{"formula": "Na (recommended thermodynamic lambda)", "source": "experimental", "electron–phonon coupling constant": 0.16}
{"formula": "Nb0.139Mo0.323Ru0.347Rh0.091Pd0.100 (hcp)", "source": "experimental", "electron–phonon coupling constant": 0.66}
{"formula": "In0.67Tl0.33 (tunnelling)", "source": "experimental", "electron–phonon coupling constant": 0.9}
{"formula": "Ta", "source": "experimental", "electron–phonon coupling constant": 0.75}
{"formula": "Ir (from Tc and Debye temperature with mu* = 0.13, McMillan)", "source": "experimental", "electron–phonon coupling constant": 0.33}
{"formula": "PbMo6Se8", "source": "experimental", "electron–phonon coupling constant": 0.66}
{"formula": "Mo0.274Re0.253Ru0.335Pd0.051Pt0.087 (P63/mmc, hcp)", "source": "experimental", "electron–phonon coupling constant": 0.59}
{"formula": "Mg (empirical, from tunnelling, Tc and specific heat)", "source": "experimental", "electron–phonon coupling constant": 0.35}
{"formula": "W (empirical, from tunnelling, Tc and specific heat)", "source": "experimental", "electron–phonon coupling constant": 0.28}
{"formula": "Tl (P63/mmc, hcp, tunnelling)", "source": "experimental", "electron–phonon coupling constant": 0.78}
{"formula": "Nb (from Tc with mu* = 0.13, McMillan)", "source": "experimental", "electron–phonon coupling constant": 0.96}
{"formula": "Nb0.055Mo0.301Re0.187Ru0.383Rh0.074 (hcp)", "source": "experimental", "electron–phonon coupling constant": 0.62}
{"formula": "Li (point-contact (transport-like) lambda, free-electron model)", "source": "experimental", "electron–phonon coupling constant": 0.45}
{"formula": "Cu (average over Fermi surface)", "source": "experimental", "electron–phonon coupling constant": 0.16}
{"formula": "V (bcc, tunnelling)", "source": "experimental", "electron–phonon coupling constant": 0.83}